Values from experiment

Experiment gives S2O7 a formation enthalpy of -194.3 kcal/mol.

Experiment gives WOCl4 a formation enthalpy of -161.7 kcal/mol.

Experiment gives Ba2Si3O8 (298 K) a formation enthalpy of -965.4 kcal/mol.

Experiment gives Na2SO4 a formation enthalpy of -328.1 kcal/mol.

Experiments find that AuCu (298.15 K) has a formation enthalpy of -4.46 kcal/mol.

Experiment gives BaCl2 (Pnma, PbCl2 type, 298 K) a formation enthalpy of -205.6 kcal/mol.

Experiment gives Ca(H2PO4)2 (amorphous) a formation enthalpy of -744.4 kcal/mol.

Experiment gives Cu(ClO4)2(H2O)6 (298.15 K) a formation enthalpy of -460.9 kcal/mol.